Reported measurements

FeS | measured | heat of fusion 32 kJ/mol
O2 (solid) | measured | heat of fusion 0.44 kJ/mol
Cs (Im-3m, bcc) | measured | heat of fusion 2.1 kJ/mol
Pb (Fm-3m, fcc) | measured | heat of fusion 4.8 kJ/mol
K2SiO3 | measured | heat of fusion 50 kJ/mol
SiCl4 (cubic) | measured | heat of fusion 7.7 kJ/mol
Ga2Te3 | measured | heat of fusion 62 kJ/mol
Sn (white) | measured | heat of fusion 7 kJ/mol
WCl5 (monoclinic) | measured | heat of fusion 21 kJ/mol
Er | measured | heat of fusion 20 kJ/mol
Re | measured | heat of fusion 33 kJ/mol
K2MgCl4 | measured | heat of fusion 37 kJ/mol